Values from experiment

## TlLaGeSe4 (orthorhombic)
Experimental results
unit cell: a = 11.495 Å, b = 7.132 Å, c = 19.172 Å

## LaCrO3 (rhombohedral, high-temperature phase, hexagonal axes, 550 to 1300 K)
Experimental results
unit cell: a = 5.51 Å, c = 13.34 Å

## HgO2 (β)
Experimental results
unit cell: a = 6.08 Å, b = 6.01 Å, c = 4.8 Å

## (NH4)2HgNi(NO2)6 (J2_1 or related)
Experimental results
unit cell: a = 10.48 Å

## TiS1.8Te0.2
Experimental results
unit cell: a = 3.442 Å, c = 5.808 Å

## Cu3AsS4 (I-42m)
Experimental results
unit cell: a = 5.289 Å

## Mn0.78Fe2.22O4 (Fd-3m, spinel, quenched after annealing at 1210 °C, 298 K)
Experimental results
unit cell: a = 8.488 Å

## Fe2B (I4/mcm, CuAl2 type)
Experimental results
unit cell: a = 5.109 Å, c = 4.249 Å